- Ce (at STP): density (measured) 6.9 g/cm³
- Pd (native palladium, cubic): density (measured) 11.9 g/cm³
- Al (film, annealed at 300 C in vacuum): density (measured) 2.7 g/cm³
- Sr (298 K): density (measured) 2.64 g/cm³
- Mg2Ge (Fm-3m, antifluorite): density (measured) 3.08 g/cm³
- GaAs (cubic): density (measured) 5.3 g/cm³
- PuBe13: density (measured) 4.357 g/cm³
- InCl (yellow, 298 K): density (measured) 4.19 g/cm³